Laboratory data

- S4N3HgCl3: unit cell (experimental) a = 6.175 Å, b = 17.373 Å, c = 9.692 Å
- Sr(OH)2 (Pnam setting): unit cell (experimental) a = 9.889 Å, b = 6.12 Å, c = 3.918 Å
- Gd0.5Er0.5Cr0.6Mn0.4O3 (ceramic, orthorhombic perovskite, 298 K): unit cell (experimental) a = 5.607 Å, b = 7.518 Å, c = 5.274 Å
- MgO (cubic): unit cell (experimental) a = 4.213 Å